## ZnSe (2+ ground state, optical photoionization threshold, for Eu, 298 K)
Experimental results
defect level below the conduction band: 1.9 eV

## SiC (P63mc, 6H, donor, shallow h site, for N)
Experimental results
defect level below the conduction band: 0.095 eV

## Ge (donor, ionization energy, for Sb)
Experimental results
defect level below the conduction band: 0.0098 eV

## GaP (donor, for O)
Experimental results
defect level below the conduction band: 0.897 eV